Laboratory data

## GaAs (specially made junction, usual barriers do not exceed 0.85 eV, with Au)
Experimental results
Schottky barrier for electrons: 1.33 eV

## InP (n-type, vacuum-cleaved surface, with Ag, 300 K)
Experimental results
Schottky barrier for electrons: 0.54 eV